Measured properties

Ba3FeRu2O9 (P63/mmc) was studied experimentally, and its unit cell equals c = 14.06 Å.
GaP (300 K) was studied experimentally, and its unit cell equals a = 5.45 Å.
ZrTiO4 (ceramic, disordered (high-temperature form), quenched, cation-disordered) was studied experimentally, and its unit cell equals a = 4.81 Å, b = 5.48 Å, c = 5.03 Å.
As measured, Cu2MnGeS4 (orthorhombic) is found to have a unit cell of b = 6.518 Å.
La0.5Ag0.5Fe12O19 (P63/mmc, magnetoplumbite, along c, 298 K) was studied experimentally, and its unit cell equals c = 22.85 Å.
Ho2GeO5 (monoclinic, unique axis c setting) was studied experimentally, and its unit cell equals a = 14.92 Å, b = 10.57 Å, c = 6.85 Å.
AlCuY (P-62m, Fe2P type) was studied experimentally, and its unit cell equals a = 7.036 Å, c = 4.03 Å.
MgLu2S4 (Fd-3m, spinel) was studied experimentally, and its unit cell equals a = 10.95 Å.
Nd1.845Ce0.155CuO4.02 (ceramic, annealed 15 h in argon) was studied experimentally, and its unit cell equals a = 3.943 Å, c = 12.072 Å.
As measured, Mo2N (film, fcc, 298 K) is found to have a unit cell of a = 4.17 Å.
Y2.66Gd0.34Fe4.19Al0.67Mn0.09O12 (Ia-3d, ceramic, garnet) was studied experimentally, and its unit cell equals a = 12.344 Å.
As measured, K (Im-3m, bcc, 300 K) is found to have a unit cell of a = 5.33 Å.
LaB8O11(OH)5 was studied experimentally, and its unit cell equals a = 9.899 Å, b = 14.268 Å, c = 7.993 Å.
As measured, BaTi5O11 (monoclinic) is found to have a unit cell of a = 7.67 Å, b = 14.02 Å, c = 7.52 Å.
YbFeZn5O8 (R-3m, (1,5)-type) was studied experimentally, and its unit cell equals a = 3.328 Å, c = 56.5 Å.
As measured, Ca8Ce2(PO4)6O (hexagonal apatite) is found to have a unit cell of a = 9.437 Å, c = 6.911 Å.
Cu2ZnSnS4 (I-4, film, kesterite, Cu-poor, Zn-poor polycrystalline film) was studied experimentally, and its unit cell equals a = 5.435 Å, c = 10.833 Å.
K2Pt(SCN)6 (K2Pt(SCN)6 type) was studied experimentally, and its unit cell equals a = 6.73 Å, c = 10.26 Å.
SmRh3 (P63/mmc, CeNi3 type) was studied experimentally, and its unit cell equals c = 17.46 Å.
As measured, Al2P6O18 is found to have a unit cell of a = 8.201 Å, b = 15.062 Å, c = 6.101 Å.
As measured, Ca (fcc, 298 K) is found to have a unit cell of a = 5.57 Å.
NaCuO2 was studied experimentally, and its unit cell equals a = 6.351 Å, b = 2.747 Å, c = 6.103 Å.
As measured, K2CrO4 (tarapacaite) is found to have a unit cell of a = 7.663 Å, b = 10.388 Å, c = 5.922 Å.
As measured, Mg0.8Cd0.2Fe1.94Sm0.06O4 (Fd-3m, ceramic, spinel, sintered with 2.5 wt% Bi2O3 aid) is found to have a unit cell of a = 8.483 Å.